Researchers measured Y (approximate value) and found that its Debye temperature is 214 K. Researchers measured Cr2GeC (211 MAX phase, diffraction) and found that its Debye temperature is 532 K.